Experimental results

LuCrO3 (Cr sublattice ordering) | experimental | Néel temperature 113 K
La8Cu7O19 | experimental | Néel temperature 103 K
CoO (approximate) | experimental | Néel temperature 290 K
IrMn (P4/mmm, L1_0) | experimental | Néel temperature 1145 K
Fe0.5Mn0.5 | experimental | Néel temperature 507 K
CoF3 (distorted ReO3 type) | experimental | Néel temperature 460 K
TmCu2Si2 (I4/mmm, ThCr2Si2 type, very flat susceptibility maximum; further anomaly at 7 K) | experimental | Néel temperature 3 K
Dy | experimental | Néel temperature 177 K
YBa2Cu2.90Al0.10O6.21 (plane Cu2 ordering (TN1)) | experimental | Néel temperature 411 K
LaFeAsO0.49H0.51 (approximate onset of magnetic volume fraction) | experimental | Néel temperature 90 K
YFeO3 (perovskite) | experimental | Néel temperature 645 K
CeRuSn2.85 (Pm-3n, polycrystal, Pr3Rh4Sn13 type, nominal composition, very weak extra X-ray reflections) | experimental | Néel temperature 4 K
CoO (NaCl structure) | experimental | Néel temperature 289 K
MnO | experimental | Néel temperature 120 K
HoFeO3 (Pnma, orthorhombic perovskite, canted, weak ferromagnetism) | experimental | Néel temperature 639 K
Ce (β (double hcp)) | experimental | Néel temperature 12.8 K
Dy (helical to paramagnetic transition) | experimental | Néel temperature 179 K
UNiAlH2.3 | experimental | Néel temperature 95 K
Fe (γ (fcc), approximate) | experimental | Néel temperature 50 K
CrTiNdO5 (Pbam, Nd sublattice, for Nd) | experimental | Néel temperature 13 K
DyAsO4 (zircon type) | experimental | Néel temperature 2.44 K
Er (P63/mmc, hcp, sinusoidal antiferromagnet, conical ferromagnetic at lower temperature) | experimental | Néel temperature 80 K
NaDyMnWO6 (P21, higher of two magnetic transitions) | experimental | Néel temperature 13 K
Ba2NiF6 | experimental | Néel temperature 93 K